Laboratory data

formula	unit cell (measured)
FeSi2 (P4/mmm, α, tetragonal, Fe-deficient, many Fe vacancies)	a = 2.69 Å, c = 5.14 Å
Sr8La1.5Nd0.5(PO4)4(SiO4)2F2 (P63/m, powder, apatite)	a = 9.73 Å, c = 7.28 Å
GdCrO3 (orthorhombic, Pbnm setting)	a = 5.31 Å, b = 5.51 Å, c = 7.6 Å
CeTiNbO6 (aeschynite, synthetic, free of Th and Ca)	a = 5.43 Å, b = 10.99 Å, c = 7.57 Å
AlB12 (β)	b = 12.63 Å, c = 10.16 Å
LiYbF4 (I41/a, scheelite)	a = 5.13 Å, c = 10.59 Å
H3Ir(CN)6 (trigonal)	a = 6.61 Å, c = 5.86 Å
Co (Fm-3m, powder, fcc)	a = 3.56 Å